Values from experiment

Q: What Curie temperature has been measured for Fe84Nb7B9 (amorphous)?
A: 299 K.

Q: What Curie temperature has been measured for Co2CrAl?
A: 334 K.

Q: What Curie temperature has been measured for Mn0.75Mg0.25Fe2O4 (polycrystal)?
A: 623 K.

Q: What Curie temperature has been measured for Gd0.277Fe0.723 (amorphous, film, approximate value)?
A: 510 K.

Q: What Curie temperature has been measured for Tb5Si2Ge2 (P21/c, polycrystal, monoclinic Gd5Si2Ge2 type)?
A: 100.1 K.

Q: What Curie temperature has been measured for MnSi?
A: 29 K.

Task: give the experimental result for Ba2FeReO6 (double perovskite).
Answer: Curie temperature 300 K

Q: What Curie temperature has been measured for EuS?
A: 16.4 K.

Q: What Curie temperature has been measured for Sr2FeMoO6 (ordered double perovskite, approximate value)?
A: 415 K.

Q: What Curie temperature has been measured for Li0.6Fe2.3Sb0.1O4?
A: 885 K.

Q: What Curie temperature has been measured for Ni43Co7Mn39Sn11 (austenite (Heusler parent phase), Curie point of the austenite parent phase)?
A: 402 K.

Task: give the experimental result for NiFe2O4 (spinel).
Answer: Curie temperature 858 K

Task: give the experimental result for La0.7Sr0.3MnO3.
Answer: Curie temperature 364.5 K

Task: give the experimental result for La0.5Bi0.5Mn0.67Co0.33O3 (Pnma, orthorhombic perovskite, approximate).
Answer: Curie temperature 130 K

Task: give the experimental result for La0.75Sr0.25Mn0.75Cr0.25O3.
Answer: Curie temperature 253 K

Task: give the experimental result for GdCl3.
Answer: Curie temperature 2.214 K

Task: give the experimental result for Nd3Co11Ni2B2.
Answer: Curie temperature 600 K

Q: What Curie temperature has been measured for Pr0.5Sr0.5MnO3 (made by ball milling, 16 h milled)?
A: 235 K.

Q: What Curie temperature has been measured for Gd2Fe14B?
A: 659 K.

Q: What Curie temperature has been measured for Ni54.3Mn20.5Ga25.2?
A: 341 K.

Q: What Curie temperature has been measured for PrCo12B6 (R-3m)?
A: 157.7 K.

Task: give the experimental result for Ce3Fe25.0Cr4.0 (C2/m, powder).
Answer: Curie temperature 317 K

Task: give the experimental result for LaFe11.05Co0.94Si1.10 (first-order transition).
Answer: Curie temperature 287 K

Task: give the experimental result for GdFe2H4 (nominal hydrogen content).
Answer: Curie temperature 388 K

Q: What Curie temperature has been measured for CaCu3Fe2Os2O12 (A- and B-site-ordered perovskite, ferrimagnet, approximate)?
A: 580 K.

Q: What Curie temperature has been measured for Co2MnSi (full Heusler)?
A: 985 K.

Task: give the experimental result for Fe5C2 (χ).
Answer: Curie temperature 538 K

Q: What Curie temperature has been measured for Rh0.8Co1.2MnSn (Fm-3m, L2_1 Heusler)?
A: 720 K.

Q: What Curie temperature has been measured for Ga0.924Mn0.076As (film, as-grown, 1 um film on GaAs(001), field 1000 Oe)?
A: 50 K.

Q: What Curie temperature has been measured for MnSb (P63/mmc, NiAs type, approximate)?
A: 555 K.

Q: What Curie temperature has been measured for Ga0.945Mn0.055As (film, grown by low-temperature MBE)?
A: 110 K.

Q: What Curie temperature has been measured for Tb (α')?
A: 219.5 K.